Measured properties

NaCl (reststrahlen frequency, 90 K) | experimental | zone-centre TO phonon 174 cm⁻¹
GaSb (film, GaSb mode seen in dilute-Bi GaSbBi layer, approximate, 298 K) | experimental | zone-centre TO phonon 227 cm⁻¹
KBr | experimental | zone-centre TO phonon 114 cm⁻¹
CsI (Pm-3m, film, CsCl structure, 90 K) | experimental | zone-centre TO phonon 66 cm⁻¹
LiH (6Li isotope) | experimental | zone-centre TO phonon 590 cm⁻¹
PbTe (Fm-3m, NaCl type, 4.2 K) | experimental | zone-centre TO phonon 19 cm⁻¹
PbSe (1e+17 carriers per cm³, bulk n-type, oscillator fit, 298 K) | experimental | zone-centre TO phonon 39 cm⁻¹
AlAs | experimental | zone-centre TO phonon 361 cm⁻¹
GaN (P63mc, wurtzite, A1, 298 K) | experimental | zone-centre TO phonon 532 cm⁻¹
TlCl | experimental | zone-centre TO phonon 64 cm⁻¹
TlBr (low temperature) | experimental | zone-centre TO phonon 47 cm⁻¹
CaF2 (Fm-3m, fluorite, F1u mode) | experimental | zone-centre TO phonon 257 cm⁻¹
NaCl (Fm-3m, film, NaCl structure, 90 K) | experimental | zone-centre TO phonon 177 cm⁻¹
GaP (zincblende) | experimental | zone-centre TO phonon 367 cm⁻¹
MgO | experimental | zone-centre TO phonon 401 cm⁻¹
CdS (F-43m, zincblende) | experimental | zone-centre TO phonon 237 cm⁻¹
Mg0.51Zn0.49O (film, cubic, lower-frequency, weaker of two TO modes) | experimental | zone-centre TO phonon 388 cm⁻¹
ZnTe (F-43m, zinc-blende, 80 K) | experimental | zone-centre TO phonon 181 cm⁻¹
ZnS | experimental | zone-centre TO phonon 271 cm⁻¹
InP (F-43m, zincblende) | experimental | zone-centre TO phonon 304 cm⁻¹
GaP (F-43m, zincblende, 300 K) | experimental | zone-centre TO phonon 366 cm⁻¹